Se (gray Se) by measurement -> shear modulus 6.46 GPa